## TlBa2Ca2Cu3O9 (P4/mmm, polycrystal, Tl-1223, tetragonal, diamagnetic onset, solid-state-reaction precursor made at 945 C, oxygen content not determined)
Lab-measured results
superconducting temperature: 120 K

## LaRhP
Lab-measured results
superconducting temperature: 2.5 K

## Hg0.7Cr0.3Sr2CuO4.8 (polycrystal, 1201, onset, nominal starting composition, high-pressure synthesised)
Lab-measured results
superconducting temperature: 58 K

## Tl1.90Ba2CaCu2O7.63 (tetragonal, as-quenched, prepared in gold foil)
Lab-measured results
superconducting temperature: 77 K